Tm2O3 (cubic) was studied experimentally, and its melting point equals 2420 °C.

As measured, Sr2InF7 (incongruent) is found to have a melting point of 826 °C.

As measured, PSBr3 is found to have a melting point of 38 °C.

Al6Si2O13 (3/2 mullite) was studied experimentally, and its melting point equals 1850 °C.

SF5OF was studied experimentally, and its melting point equals -86 °C.

As measured, CaSiO3 (wollastonite, transforms to pseudowollastonite at 1180 C before melting) is found to have a melting point of 1540 °C.

As measured, F2 (solid) is found to have a melting point of -220 °C.

Li3N was studied experimentally, and its melting point equals 845 °C.

OsF6 (cubic) was studied experimentally, and its melting point equals 33 °C.

NbO2 was studied experimentally, and its melting point equals 1910 °C.

As measured, LiH (under 1 atm hydrogen) is found to have a melting point of 688 °C.

As measured, Cd is found to have a melting point of 320 °C.

Ba3(YF6)2 was studied experimentally, and its melting point equals 1020 °C.

As measured, Nb0.228V0.772 (minimum of solid-solution melting curve) is found to have a melting point of 1810 °C.

NH4H2AsO4 was studied experimentally, and its melting point equals 300 °C.

As measured, Si (rounded value) is found to have a melting point of 1400 °C.